Values from experiment

In the laboratory, Si (near-intrinsic Si, equilibrium with liquid phase, for Au, 1573 K) shows a solid solubility of 1.6e+17 per cm³.

In the laboratory, CdTe (at maximum Cd pressure (Cd saturation), for Tl, 1170 K) shows a solid solubility of 6.3e+17 per cm³.

According to lab measurements, SiC (4H, maximum, for N) has a solid solubility of 2e+20 per cm³.

According to lab measurements, Si (for P, 1373 K) has a solid solubility of 1.2e+21 per cm³.

In the laboratory, Si (intrinsic silicon, for Co, 973 K) shows a solid solubility of 2e+11 per cm³.

According to lab measurements, Si (for O, 1429 K) has a solid solubility of 3.6e+17 per cm³.

In the laboratory, SiC (P63mc, 4H, maximum, for Al) shows a solid solubility of 1e+21 per cm³.

According to lab measurements, InP (film, electrically active donor limit, LPE layers, approximate, for Se) has a solid solubility of 2e+20 per cm³.